Laboratory data

## Yb2PdGe3 (P63/mmc, Lu2CoGa3 type, X-ray density)
Experimental results
density: 8.8 g/cm³

## KAlSi3O8 (microcline)
Experimental results
density: 2.5 g/cm³

## BeAl2O4 (Pnma, chrysoberyl, from X-ray cell)
Experimental results
density: 3.7 g/cm³

## CuTb3SiSe7 (hexagonal, calculated from X-ray cell)
Experimental results
density: 6.6 g/cm³

## NiAs
Experimental results
density: 7.8 g/cm³

## Cu6Ag2Pb25Bi26S68 (neyite, calculated from X-ray cell)
Experimental results
density: 7 g/cm³

## Ag3CuS2 (jalpaite)
Experimental results
density: 6.8 g/cm³

## Sr2SiO4
Experimental results
density: 4.5 g/cm³